| compound | optical gap [eV], lab-measured |
|---|---|
| Ag3SI (β, annealed, photoacoustic spectroscopy, 298 K) | 1.11 |
| Si (indirect transition, Tauc, 298 K) | 1.14 |
| TiO2 (I41/amd, film, anatase, sputtered at 1.30 mTorr O2, annealed in air, 79% packing density, partly <001> oriented) | 3.29 |
| CdS (hexagonal) | 2.42 |